compound, source, unit cell
DyS (cubic), measured, a = 5.49 Å
"MnAs0.9P0.1 (powder, MnP type, 119 K)", measured, "a = 3.475 Å, b = 6.143 Å, c = 5.539 Å"
"Mg17Al12 (I-43m, α-Mn type (A12))", measured, a = 10.6 Å
V2O5 (film), measured, b = 4.43 Å
Pb37As50S112 (rathite-II), measured, "a = 8.371 Å, b = 70.49 Å, c = 7.914 Å"
"CaTiO3 (E2_1 (perovskite type), listed as cubic)", measured, a = 3.81 Å
"Al2TiO5 (powder, orthorhombic)", measured, a = 3.593 Å
ZrGeTe (tetragonal), measured, c = 8.599 Å